Experimental results

K (atomisation enthalpy) was studied experimentally, and its cohesive energy equals 89.24 kJ/mol.

Zn (standard enthalpy of atomization, not 0 K) was studied experimentally, and its cohesive energy equals 131 kJ/mol.

As measured, PbS (atomisation enthalpy at 298 K, 298.15 K) is found to have a cohesive energy of 574.2 kJ/mol.

As measured, Ba (enthalpy of atomisation at 25 C, 298 K) is found to have a cohesive energy of 178 kJ/mol.

Cu (fcc, heat of sublimation) was studied experimentally, and its cohesive energy equals 337.4 kJ/mol.

BaSO4 (enthalpy of atomisation at 298 K, 298.15 K) was studied experimentally, and its cohesive energy equals 2929 kJ/mol.

As measured, Ba (0 K) is found to have a cohesive energy of 180.7 kJ/mol.

Pd (heat of sublimation at 25 C, 298 K) was studied experimentally, and its cohesive energy equals 377.2 kJ/mol.

As measured, Fe (standard enthalpy of atomization at 25 C, most stable form, 298 K) is found to have a cohesive energy of 405 kJ/mol.

As measured, AlCl3 (standard enthalpy of atomisation, 298 K) is found to have a cohesive energy of 1395.6 kJ/mol.

Mg (enthalpy of atomisation) was studied experimentally, and its cohesive energy equals 146.4 kJ/mol.

KF (atomization energy of the solid, per formula unit) was studied experimentally, and its cohesive energy equals 735 kJ/mol.